Experimental results

- DyAlSi (I41/amd, powder, α-ThSi2 type, X-ray density): density (measured) 5.891 g/cm³